By experiment, one obtains for Pb (273 K) a thermal conductivity of 0.34 W/(cm K).
By experiment, one obtains for TiO2 (lattice part, approximate value, along c, 300 K) a thermal conductivity of 0.1 W/(cm K).
Measurements on ZnO (ceramic, sintered, density 5.20 g/cm3, 342.8 K) yield a thermal conductivity of 0.21 W/(cm K).
Measurements on Y3Al5O12 (294 K) yield a thermal conductivity of 0.13 W/(cm K).
Measurements on Si (200 K) yield a thermal conductivity of 2.6 W/(cm K).
By experiment, one obtains for Fe (high-purity specimen, 300 K) a thermal conductivity of 0.8 W/(cm K).
Measurements on PuO2 (Fm-3m, fluorite, 573 K) yield a thermal conductivity of 0.06 W/(cm K).
By experiment, one obtains for C (Fd-3m, diamond, synthetic, type I) a thermal conductivity of 20 W/(cm K).
Measurements on C (Fd-3m, polycrystal, diamond, CVD film, through-thickness, 99.95% 12C enriched, 298 K) yield a thermal conductivity of 26 W/(cm K).
Measurements on MgAl2O4 (Fd-3m, spinel, 298 K) yield a thermal conductivity of 0.24 W/(cm K).
By experiment, one obtains for UN (polycrystal, dense, stoichiometric, arc-melted, 1273.2 K) a thermal conductivity of 0.26 W/(cm K).
By experiment, one obtains for Nb (purity at least 99.9%, 100 K) a thermal conductivity of 0.55 W/(cm K).
By experiment, one obtains for Be3Al2Si6O18 (P6/mcc, beryl, golden beryl variety, in the basal plane, 338.8 K) a thermal conductivity of 0.035 W/(cm K).
Measurements on Si3N4 (ceramic, 573 K) yield a thermal conductivity of 0.12 W/(cm K).
Measurements on TiN (ceramic, 88% dense, nitrogen-deficient, 1190.2 K) yield a thermal conductivity of 0.27 W/(cm K).
Measurements on Y3Al5O12 (Nd-doped, 4.2e19 per cm3, 82 K) yield a thermal conductivity of 0.84 W/(cm K).